Values from experiment

ZnS (at 589 nm, zinc blende) by measurement -> reflectance 16 %
Mo (at 193.7 nm) by measurement -> reflectance 64 %
Cu3(VO4)2 (P-1, at 650 nm, mcbirneyite) by measurement -> reflectance 21 %
CuInS2 (at 400 nm, roquesite, R1, polished section) by measurement -> reflectance 27 %